Reported measurements

| formula | Young's modulus [GPa], experimental |
|---|---|
| Si ((100) face, indentation modulus on (100) face) | 174 |
| Be (298 K) | 288 |
| Cu (approximate rounded engineering value) | 120 |
| Al2O3 (ceramic, not fully dense, 3690 kg/m3) | 300 |
| Zn (polycrystal, random orientation) | 98.067 |
| NiAl (Pm-3m, B2) | 235 |
| GaN | 295 |
| ZrB2 (polycrystal value derived from single-crystal data, 1473 K) | 450 |
| Mg (polycrystal, hot-extruded, 0.05% porosity) | 43 |
| SiO2 (amorphous, fused silica, fiber, 99.7 wt% SiO2) | 68.9 |
| Al (293 K) | 68.7 |
| La (hcp) | 38.4 |
| Bi2Se3 (film, Se-deficient, Bi-rich film on InP(111), from Bi2Se3 target, along c) | 110.2 |
| Si3N4 (ceramic, sintered with oxide additives, acicular grains) | 320 |
| NaAlSi3O8 (albite, isotropic mean value for mineral) | 74.9 |
| B4C (ceramic, hot-pressed, 99.6% dense) | 441 |
| Be2C (fibre or wire, along its axis) | 310 |
| H2O (ice) | 9.807 |
| Cu (fully annealed bulk, 300 K) | 132 |
| TiO2 (bulk) | 282 |
| Au5Sn (R3) | 76 |
| Zr (P63/mmc, polycrystal, α (hcp), worked and annealed, most probable value) | 94.14 |
| Cr (polycrystal, swaged arc-cast electrolytic metal, recrystallized at 1200 C, 673 K) | 227 |
| Ni (99.7% purity, 1073 K) | 161.81 |